## Cs2Mg(SO4)2(H2O)6 (at 656 nm, least principal value)
Lab-measured results
refractive index: 1.4832

## Na2Al2Si3O10(H2O)2 (at 589 nm, natrolite, anisotropic crystal)
Lab-measured results
refractive index: 1.48

## MgSiO3 (at 589 nm, enstatite (orthorhombic), single value)
Lab-measured results
refractive index: 1.65

## NH4H2PO4 (typical value, in the basal plane)
Lab-measured results
refractive index: 1.52

## Sn (at 589.3 nm, bulk tin)
Lab-measured results
refractive index: 1.5

## ZrSiO4 (at 589 nm, zircon, high (crystalline) zircon, in the basal plane)
Lab-measured results
refractive index: 1.93

## CsI (at 560 nm, Tl-doped scintillator)
Lab-measured results
refractive index: 1.79

## ZnS (at 5000 nm, Raytheon standard grade)
Lab-measured results
refractive index: 2.246

## SnO2 (at 589 nm, in the basal plane)
Lab-measured results
refractive index: 2.001

## CaZn(SiO3)2 (at 589 nm, least principal value)
Lab-measured results
refractive index: 1.68

## ThO2
Lab-measured results
refractive index: 2.2

## Al2O3 (sapphire, mean value)
Lab-measured results
refractive index: 1.75

## MgF2 (at 500 nm, wavelength approximate)
Lab-measured results
refractive index: 1.39

## NH4HSO4 (at 589 nm, orthorhombic, anisotropic crystal)
Lab-measured results
refractive index: 1.48

## Zn4Si2O7(OH)2(H2O) (at 589 nm, hemimorphite, birefringent, single value)
Lab-measured results
refractive index: 1.62

## NaCl (Fm-3m, at 1600 nm, rock salt, relative to air, 293 K)
Lab-measured results
refractive index: 1.528

## CdTe (ceramic, at 1500 nm, 293 K)
Lab-measured results
refractive index: 2.7394

## BeO (at 450 nm, in the basal plane)
Lab-measured results
refractive index: 1.728

## Co (at 589 nm)
Lab-measured results
refractive index: 2

## ZnS (film, evaporated film, approximate)
Lab-measured results
refractive index: 2.3

## Y2(MoO4)3 (at 589 nm, in the basal plane)
Lab-measured results
refractive index: 2.03

## Ca10(PO4)6(OH)2 (P63/m, at 589 nm, hydroxyapatite, in the basal plane)
Lab-measured results
refractive index: 1.651

## MnSiF6(H2O)6 (at 589 nm, hexagonal, along c)
Lab-measured results
refractive index: 1.374

## FeS2
Lab-measured results
refractive index: 3.07